Measured properties

Measurements on FeAl2O4 (hercynite, spinel, 298 K) yield an elastic constant C12 of 182 GPa. By experiment, one obtains for Si (Fd-3m, diamond, 298 K) an elastic constant C12 of 64 GPa. Measurements on EuF2 (Fm-3m, fluorite, 77 K) yield an elastic constant C12 of 50 GPa. Measurements on GaS yield an elastic constant C12 of 33 GPa.